Measured properties

According to lab measurements, Ge (at 10600 nm, cubic) has a refractive index of 4.

In the laboratory, BaCO3 (at 589.6 nm, orthorhombic, greatest principal value) shows a refractive index of 1.677.